{"formula": "CeCO3F (at 589 nm, bastnaesite, natural mineral, Ce partly replaced by other rare earths, in the basal plane)", "source": "experimental", "refractive index": 1.7}
{"formula": "BaTiO3 (long-wavelength electronic limit n_inf, extrapolated, along c)", "source": "experimental", "refractive index": 2.2}
{"formula": "SiO2 (at 718.9 nm, quartz, absolute index (relative to vacuum), along c, 296 K)", "source": "experimental", "refractive index": 1.5}
{"formula": "Na3(SO4)(NO3)(H2O) (at 589 nm, darapskite, monoclinic, greatest principal value)", "source": "experimental", "refractive index": 1.5}
{"formula": "Na2Ca(CO3)2 (at 589 nm, natrofairchildite, in the basal plane)", "source": "experimental", "refractive index": 1.5}
{"formula": "Fe0.8Mg0.2Al2(PO4)2(OH)2 (P21/c, at 589 nm, scorzalite, least principal value)", "source": "experimental", "refractive index": 1.6}
{"formula": "CePO4 (at 589 nm, middle principal value)", "source": "experimental", "refractive index": 1.8}
{"formula": "FeCr2O4 (at 589 nm, chromite)", "source": "experimental", "refractive index": 2.1}
{"formula": "PbCrO4 (at 589 nm, crocoite, anisotropic crystal)", "source": "experimental", "refractive index": 2.4}
{"formula": "KNaFeSi4O10 (P-1, at 589 nm, fenaksite, natural sample, greatest principal value)", "source": "experimental", "refractive index": 1.6}
{"formula": "PbMoO4 (at 589 nm, wulfenite, in the basal plane)", "source": "experimental", "refractive index": 2.4}
{"formula": "Na8(AlSiO4)6SO4 (at 589 nm, noselite, isotropic)", "source": "experimental", "refractive index": 1.5}
{"formula": "CaSO4(H2O)0.5 (at 589 nm, hemihydrate, greatest principal value)", "source": "experimental", "refractive index": 1.6}
{"formula": "Al2O3 (corundum, ruby)", "source": "experimental", "refractive index": 1.8}
{"formula": "MnCl2(H2O)4 (at 589 nm, greatest principal value, 298 K)", "source": "experimental", "refractive index": 1.6}
{"formula": "BaTiO3 (P4mm, at 546 nm, tetragonal perovskite, along c)", "source": "experimental", "refractive index": 2.4}
{"formula": "NaNO3 (at 527 nm, in the basal plane)", "source": "experimental", "refractive index": 1.6}
{"formula": "CdTe", "source": "experimental", "refractive index": 2.8}
{"formula": "Zn3(PO4)2(H2O)4 (Pnma, at 589 nm, hopeite, middle principal value)", "source": "experimental", "refractive index": 1.6}
{"formula": "KH2AsO4 (at 546.1 nm, approximate, in the basal plane, 298 K)", "source": "experimental", "refractive index": 1.6}
{"formula": "GeO2 (at 589 nm, crystalline, 4-coordinated Ge, mean over crystal directions if anisotropic)", "source": "experimental", "refractive index": 1.7}
{"formula": "Na3AlF6 (film, at 550 nm)", "source": "experimental", "refractive index": 1.4}
{"formula": "ZrSiO4 (amorphous, at 589 nm, low-type natural zircon)", "source": "experimental", "refractive index": 1.8}
{"formula": "Al2SiO5 (at 589 nm, andalusite, single value)", "source": "experimental", "refractive index": 1.6}